Laboratory data

By experiment, one obtains for Nb (bcc, 273 K) a resistivity of 13.5 μΩ cm.